Laboratory data

formula	magnetic order (measured)
LiFeO2 (cubic, NaCl related)	antiferromagnetic
KMnF3 (canted with weak ferromagnetism below 81.5 K)	antiferromagnetic
LaCu3Fe4O12 (Im-3, G-type, ground state)	antiferromagnetic
Co2MnGe (Fm-3m, L21)	ferromagnetic
Fe2VSi (tetragonal)	antiferromagnetic
MnTiO3 (R-3, ilmenite, antiferromagnetic within honeycomb layers)	antiferromagnetic
GdAs (Fm-3m, NaCl type)	antiferromagnetic
ErFe8.6Mn3.4 (I4/mmm, polycrystal, ThMn12 type, nominal composition)	ferrimagnetic
CrPt3 (Pm-3m, film, L1_2, chemically ordered)	ferrimagnetic
La1.2Ca1.8Mn2O7 (I4/mmm, ceramic, Sr3Ti2O7 type)	ferromagnetic
DyPd2Ge (Pnma, Fe3C type)	antiferromagnetic
DyNi2B2C (coexists with superconductivity)	antiferromagnetic
MnS (Fm-3m, α, rock salt, 4.2 K)	antiferromagnetic
DyNiGe (Pnma, TiNiSi type)	antiferromagnetic
BiFeO3 (G-type, spiral modulation about 62 nm, weak ferromagnetism)	antiferromagnetic
Fe2O3 (hematite, below 260 K; weak ferromagnet above)	antiferromagnetic